Values from experiment

formula, source, electronic permittivity
BaF2, lab-measured, 2.1
"LiNbO3 (at optical frequency, in the basal plane)", lab-measured, 5.2
SiO2 (amorphous), lab-measured, 2.2
NaI (from n squared), lab-measured, 2.9